Laboratory data

composition & method & density [g/cm³] \\
\hline
SiO2 (P42/mnm, stishovite, given as specific gravity) & experiment & 4.3 \\
H2MoO4(H2O) (288 K) & experiment & 3.124 \\